Reported measurements

## La3Ga5.5Nb0.5O14 (langasite type)
Experimental results
elastic constant C14: 14.85 GPa

## NaNO3 (soda niter, 298 K)
Experimental results
elastic constant C14: 8.2 GPa

## SiO2 (α (trigonal), 298 K)
Experimental results
elastic constant C14: -17.8 GPa

## SiO2 (quartz)
Experimental results
elastic constant C14: -18 GPa

## SiO2 (α-quartz, constant electric field, 298 K)
Experimental results
elastic constant C14: -18.116 GPa

## La3Ga5SiO14 (langasite)
Experimental results
elastic constant C14: 14.15 GPa

## Sb (trigonal, 298 K)
Experimental results
elastic constant C14: 22.1 GPa

## LiTaO3
Experimental results
elastic constant C14: -10.5 GPa

## GaPO4 (low-temperature form, point group 32, IEEE 176-1987 sign convention, 298 K)
Experimental results
elastic constant C14: 3.91 GPa

## CaCO3 (calcite, 298 K)
Experimental results
elastic constant C14: -20.3 GPa

## Al2O3 (trigonal)
Experimental results
elastic constant C14: 22 GPa

## LiNbO3 (constant electric field)
Experimental results
elastic constant C14: 9 GPa